As measured, Am (Fm-3m, β, phase stable above 1347 K, for Am-Am) is found to have a bond length of 3.46 Å.

Nb3Ge (amorphous, film, quasi-amorphous phase, for Nb-Ge) was studied experimentally, and its bond length equals 2.66 Å.